Researchers measured GaSb (enthalpy of atomisation) and found that its cohesive energy is 3 eV per atom. Researchers measured In (0 K) and found that its cohesive energy is 2.5 eV per atom. Researchers measured Tb (P63/mmc, hcp) and found that its cohesive energy is 4 eV per atom. When I (enthalpy of atomization at 298.15 K, 298 K) is measured, the cohesive energy is 1.1 eV per atom.